Measured properties

Researchers measured Fe3O4 (magnetite, approximate specific gravity) and found that its density is 5.2 g/cm³.
Researchers measured Na (coarsely rounded value) and found that its density is 1 g/cm³.
When Al4Si4O10(OH)8(H2O)4 (halloysite) is measured, the density is 2.1 g/cm³.
Researchers measured Si (technically pure, 298 K) and found that its density is 2.344 g/cm³.
Researchers measured Ca5(PO4)3Cl (chlorapatite, 298 K) and found that its density is 3.152 g/cm³.
When ZnS (F-43m, sphalerite, natural crystal, 0.15 wt% Fe) is measured, the density is 4.09 g/cm³.
Researchers measured Al (extrapolated to 0 K, 0 K) and found that its density is 2.733 g/cm³.
When Rb2SiF6 (Fm-3m) is measured, the density is 3.332 g/cm³.
Researchers measured Be2SiO4 (phenakite, relative density, rounded) and found that its density is 3 g/cm³.
When LiH (natural Li, 293 K) is measured, the density is 0.776 g/cm³.
When FeS is measured, the density is 4.9 g/cm³.
Researchers measured Co(NH4)2(SO4)2(H2O)6 and found that its density is 1.9 g/cm³.
When (H3O)2(UO2)2V2O8(H2O)3.6 (vanuranylite) is measured, the density is 3.64 g/cm³.
When PuAl4 (Imma, UAl4 type) is measured, the density is 6.02 g/cm³.
Researchers measured CoSi (cubic) and found that its density is 6.5 g/cm³.
When Ru (printed as specific gravity) is measured, the density is 12.2 g/cm³.